Measured properties

Pd (at 413 nm) was studied experimentally, and its reflectance equals 64 %. Au (at 400 nm, polished surface, 293 K) was studied experimentally, and its reflectance equals 36 %. Co (at 1240 nm, in the basal plane) was studied experimentally, and its reflectance equals 72 %. As measured, FeSb2S4 (berthierite, white light, natural mineral, mean value) is found to have a reflectance of 35 %. As measured, HgS (at 640 nm, cinnabar, R2, higher of two polarisations) is found to have a reflectance of 28 %. CaWO4 (I41/a, at 546 nm, scheelite, in the basal plane) was studied experimentally, and its reflectance equals 10 %. As measured, Hg3CrO4S2 (P21/c, at 589 nm, edoylerite, higher of two polarisations) is found to have a reflectance of 20 %. As measured, PtS (at 700 nm, cooperite, natural, 1.5 wt% Pd, 0.8 wt% Ni, in the basal plane) is found to have a reflectance of 35 %. As measured, Ni (at 8000 nm, polished, near-normal incidence) is found to have a reflectance of 96 %. PtCu (at 546 nm, rhombohedral mineral, R2 of anisotropic section) was studied experimentally, and its reflectance equals 60 %. Tl2Sb6As4S16 (Pna21, at 580 nm, pierrotite, R1, lower reflectance of polished section) was studied experimentally, and its reflectance equals 30 %. Cu (film, at 10000 nm) was studied experimentally, and its reflectance equals 99 %.